Measured properties

Be (heat of atomisation) | experimental | cohesive energy 78 kcal/mol
Al (heat of sublimation at 25 C, 298 K) | experimental | cohesive energy 75 kcal/mol
Pu (heat of sublimation at 298 K, from vapour pressures, 298 K) | experimental | cohesive energy 84.1 kcal/mol
Au (heat of sublimation at room temperature, 298 K) | experimental | cohesive energy 92 kcal/mol
Nd (300 K) | experimental | cohesive energy 76 kcal/mol
BeI2 | experimental | cohesive energy 179.9 kcal/mol
Si (diamond, heat of sublimation) | experimental | cohesive energy 107 kcal/mol
Zn (heat of sublimation at the melting point) | experimental | cohesive energy 30.25 kcal/mol
MgS (six-coordinate structure) | experimental | cohesive energy 185 kcal/mol
Tm | experimental | cohesive energy 55.8 kcal/mol
Au (298 K) | experimental | cohesive energy 87.6 kcal/mol
Mn (enthalpy of atomisation at 298 K, 298.15 K) | experimental | cohesive energy 67.1 kcal/mol
Mo (enthalpy of atomization at 300 K, 300 K) | experimental | cohesive energy 157 kcal/mol
Pb (Fm-3m, A1, heat of sublimation at 298 K, 298 K) | experimental | cohesive energy 46.6 kcal/mol
RbF | experimental | cohesive energy 171 kcal/mol
MnF2 | experimental | cohesive energy 294.8 kcal/mol
W (heat of atomization) | experimental | cohesive energy 201.6 kcal/mol
Li (heat of sublimation) | experimental | cohesive energy 37.07 kcal/mol
Ho (enthalpy of formation of gaseous atoms at 298 K, 298 K) | experimental | cohesive energy 71.9 kcal/mol
Er | experimental | cohesive energy 71 kcal/mol
Ag (Fm-3m, fcc) | experimental | cohesive energy 64 kcal/mol
Li (at 0 K) | experimental | cohesive energy 39 kcal/mol
Sb (0 K) | experimental | cohesive energy 62 kcal/mol
Mo (Im-3m, bcc, enthalpy of atomization, 298 K) | experimental | cohesive energy 157.5 kcal/mol